Task: give the experimental result for MgF2 (in the basal plane, 293 K).
Answer: linear thermal expansion coefficient 9.5 10⁻⁶/K

Task: give the experimental result for Eu (298 K).
Answer: linear thermal expansion coefficient 25.9 10⁻⁶/K

Task: give the experimental result for SiO2 (amorphous, fused silica, approximate value).
Answer: linear thermal expansion coefficient 0.5 10⁻⁶/K

Q: What linear thermal expansion coefficient has been measured for MgTi2O5 (298 to 773 K)?
A: 8.22 10⁻⁶/K.

Q: What linear thermal expansion coefficient has been measured for Ir (1445 K)?
A: 9.2 10⁻⁶/K.

Q: What linear thermal expansion coefficient has been measured for Si3N4 (P31c, α, 298 to 1273 K)?
A: 2.8 10⁻⁶/K.

Task: give the experimental result for ZnO (298 to 1473 K).
Answer: linear thermal expansion coefficient 7 10⁻⁶/K

Task: give the experimental result for WC (bulk).
Answer: linear thermal expansion coefficient 5 10⁻⁶/K

Task: give the experimental result for YbB12 (293 to 573 K).
Answer: linear thermal expansion coefficient 3.9 10⁻⁶/K

Task: give the experimental result for Te (hexagonal, 293 K).
Answer: linear thermal expansion coefficient 16.75 10⁻⁶/K

Q: What linear thermal expansion coefficient has been measured for Tb (α, 150 K)?
A: 4.6 10⁻⁶/K.

Task: give the experimental result for LiYF4 (I41/a, scheelite, along a, 300 K).
Answer: linear thermal expansion coefficient 14.31 10⁻⁶/K

Q: What linear thermal expansion coefficient has been measured for Hf2InC (polycrystal, 211 MAX phase)?
A: 7.6 10⁻⁶/K.

Q: What linear thermal expansion coefficient has been measured for Dy (298 K)?
A: 9.9 10⁻⁶/K.

Q: What linear thermal expansion coefficient has been measured for Cs (293 K)?
A: 98.9 10⁻⁶/K.

Task: give the experimental result for Fe (polycrystal, 300 K).
Answer: linear thermal expansion coefficient 10.8 10⁻⁶/K